Measurements on AlN (ceramic, hot-pressed, fully dense, 298 K) yield a Vickers hardness of 1560 kgf/mm². Measurements on Al5Nb44Ti15V5Zr31 (bcc) yield a Vickers hardness of 350 kgf/mm². Measurements on Ag (polycrystal, annealed in Ar) yield a Vickers hardness of 30 kgf/mm². By experiment, one obtains for TiC (Fm-3m, NaCl type, load 0.05 kgf) a Vickers hardness of 3200 kgf/mm². Measurements on Al2O3 (ceramic, 0.1 kgf load, >99% Al2O3) yield a Vickers hardness of 1900 kgf/mm². Measurements on Pt (purity > 99.5%, no cold reduction) yield a Vickers hardness of 50 kgf/mm². By experiment, one obtains for Ir (polycrystal, fcc, 99.9% wire and rod, annealed at 1200 C for 30 min) a Vickers hardness of 350 kgf/mm². By experiment, one obtains for NaCl (Fm-3m, NaCl structure, 293 K) a Vickers hardness of 20 kgf/mm². By experiment, one obtains for Ag2HgS2 (P21/c, imiterite, 100 g load) a Vickers hardness of 86 kgf/mm². Measurements on TiZrHfNb (polycrystal, bcc) yield a Vickers hardness of 272 kgf/mm². Measurements on Ti80Si20 (amorphous, melt-quenched amorphous alloy) yield a Vickers hardness of 530 kgf/mm². By experiment, one obtains for Dy (polycrystal, as cast, 298 K) a Vickers hardness of 55 kgf/mm².